As measured, TiO2 (P42/mnm, rutile) is found to have a melting point of 2110 K.

Cr2O3 (trigonal) was studied experimentally, and its melting point equals 2710 K.

As measured, HgIn2Se4 (I-4, melting point or solidus) is found to have a melting point of 1100 K.

As measured, Zr (reactor grade, low Hf) is found to have a melting point of 2120 K.

As measured, NiF2 is found to have a melting point of 1720 K.

U was studied experimentally, and its melting point equals 1400 K.

BaZrO3 (approximate) was studied experimentally, and its melting point equals 2920 K.

Zn3(PO4)2 was studied experimentally, and its melting point equals 1330 K.

Ar (solid) was studied experimentally, and its melting point equals 84 K.

Cu2Se (cubic f.c.) was studied experimentally, and its melting point equals 1390 K.

TiO2 (approximate) was studied experimentally, and its melting point equals 2110 K.

Cu (fcc) was studied experimentally, and its melting point equals 1360 K.

As measured, CrB (orthorhombic) is found to have a melting point of 2270 K.

Sb (approximate) was studied experimentally, and its melting point equals 905 K.

As measured, ZnS (P63mc, α, wurtzite) is found to have a melting point of 2200 K.

La (bcc) was studied experimentally, and its melting point equals 1190 K.